Reported measurements

compound	resistivity (measured) [μΩ cm]
MgZn (polycrystal, electrical conductivity, deformed sample, 103 K)	17.857
U (α, along [010], 298 K)	25.1